Laboratory data

Q: What superconducting temperature has been measured for Ge10Ir4Lu5 (tP38 (Co4Sc5Si10))?
A: 2.6 K.

Q: What superconducting temperature has been measured for Nb3Ge (film)?
A: 23.6 K.

Q: What superconducting temperature has been measured for La4As3 (I-43d, anti-Th3P4 type)?
A: 0.65 K.

Q: What superconducting temperature has been measured for Ba24Si100 (P4132)?
A: 1.55 K.

Task: give the experimental result for Ti40Nb10V50 (polycrystal, homogenized 1400 C and quenched).
Answer: superconducting temperature 7.1 K

Q: What superconducting temperature has been measured for SnMo6S8?
A: 11.8 K.

Q: What superconducting temperature has been measured for HgBa2CuO4 (excess oxygen)?
A: 93 K.

Q: What superconducting temperature has been measured for YBa2Cu3O7 (film, zero resistance, laser-deposited film on (100) SrTiO3)?
A: 92 K.

Q: What superconducting temperature has been measured for Re2Bi?
A: 2.2 K.

Task: give the experimental result for BaSrYbCu3O7 (orthorhombic 1-2-3 perovskite, transition midpoint; oxygen content printed as 6+x, O7 nominal).
Answer: superconducting temperature 81 K